Laboratory data

formula, source, resistivity [μΩ cm]
"CoSi2 (Fm-3m, fluorite)", measured, 14
"Sn (solid near melting point, 499.7 K)", measured, 22
"Ni (polycrystal, fcc, 99.97% min purity commercial nickel, 300 K)", measured, 7.5
Ag (77 K), measured, 0.26
Cr (printed as conductivity), measured, 13
"NdNiO3 (film, epitaxial 80 nm film on (001) LSAT, metallic phase, approximate value, 298 K)", measured, 600
"Zn (pressed, 288 K)", measured, 5.9
"Sb (α, 293 K)", measured, 42
"RuO2 (P42/mnm, film, rutile, CVD at 575 C on SiO2/Si)", measured, 90
"Ag (soft, 288 K)", measured, 1.6
"Pt (fcc, 273 K)", measured, 11
TiSi (orthorhombic), measured, 63